CaSnO3 has a band gap of around 4.4 eV. The accepted value for the band gap of Cu2CdSnSe4 is 0.94 eV.